In the laboratory, Au0.6837Pd0.3163 (300 K) shows a resistivity of 12.99 μΩ cm.

According to lab measurements, Cr (footnoted temperature not shown) has a resistivity of 12.9 μΩ cm.

In the laboratory, TaS3 (monoclinic, 298 K) shows a resistivity of 300 μΩ cm.

In the laboratory, TaC (NaCl type) shows a resistivity of 30 μΩ cm.

In the laboratory, Ag0.397Pd0.603 (40 wt% Ag, 350 K) shows a resistivity of 42.3 μΩ cm.

In the laboratory, LaI2 (polycrystal, 298 K) shows a resistivity of 64 μΩ cm.

According to lab measurements, Be (after heating to 975 K, 293 K) has a resistivity of 3.2 μΩ cm.

In the laboratory, Pt (273 K) shows a resistivity of 9.83 μΩ cm.

In the laboratory, C8Rb (stage 1 graphite intercalation compound, in the basal plane) shows a resistivity of 12 μΩ cm.

According to lab measurements, Al0.992Si0.008 (polycrystal, solid solution, solution treated at 500 C and water quenched, 293 K) has a resistivity of 3.19 μΩ cm.

In the laboratory, Pb (273 K) shows a resistivity of 19.14 μΩ cm.

In the laboratory, Ta (annealed, gas-free, from smoothed data, 273 K) shows a resistivity of 13.6 μΩ cm.

In the laboratory, Bi (273 K) shows a resistivity of 106.8 μΩ cm.

In the laboratory, HfN (Fm-3m, NaCl type) shows a resistivity of 15 μΩ cm.

In the laboratory, Mg3Bi2 (printed as conductivity, nominal 40.0 at% Bi, 473 K) shows a resistivity of 312 μΩ cm.

In the laboratory, Sm (residual resistivity subtracted, 80 K) shows a resistivity of 52 μΩ cm.

In the laboratory, Na (printed as conductivity) shows a resistivity of 4.76 μΩ cm.

According to lab measurements, NiTi (austenite, approximate value) has a resistivity of 100 μΩ cm.

According to lab measurements, Mn5Si3 has a resistivity of 256 μΩ cm.

In the laboratory, Hf (iodide hafnium with 0.7% Zr, 873 K) shows a resistivity of 106 μΩ cm.

According to lab measurements, ZrC (Fm-3m, NaCl type (B1), 98% dense, 300 K) has a resistivity of 61 μΩ cm.

In the laboratory, HfC (NaCl type, 298 K) shows a resistivity of 37 μΩ cm.

According to lab measurements, Zn (P63/mmc, hcp) has a resistivity of 5.5 μΩ cm.

In the laboratory, Pb (film, metal coating) shows a resistivity of 20.65 μΩ cm.